Measured properties

BaTiO3 (along a) | measured | static permittivity 3700
CdSe (P63mc, wurtzite, clamped, along c) | measured | static permittivity 10.2
YTmBaCuO5 (ceramic, microwave frequency) | measured | static permittivity 12.7
Si3N4 (film, CVD film) | measured | static permittivity 5.5
AlSb (cubic) | measured | static permittivity 11.63
LiCl (at 2 MHz, 298 K) | measured | static permittivity 11.05
GaN (300 K) | measured | static permittivity 8.9
PbCa0.25Mn0.25Ta0.5O3 (ceramic, pyrochlore type, anion-deficient, at 300 MHz, approximate, 623 K) | measured | static permittivity 170
GaAs (F-43m, zincblende, 300 K) | measured | static permittivity 12.9
Na0.52K0.4375Li0.0425Nb0.9175Sb0.04Ta0.0425O3 (ceramic, at 10 kHz) | measured | static permittivity 1644
PbSn0.58Ti0.42O3 (ceramic) | measured | static permittivity 750
(Bi0.5Na0.5TiO3)0.92(BaTiO3)0.08 (at 1 kHz, 0.3 wt% MnO added) | measured | static permittivity 1596
CdS (constant strain (clamped), along c) | measured | static permittivity 8.9
C (Fd-3m, film, diamond, CVD film) | measured | static permittivity 5.6
KCl (face-centered cubic, at 1 MHz) | measured | static permittivity 4.68
CaTiO3 (ceramic, at 1 MHz, 298 K) | measured | static permittivity 168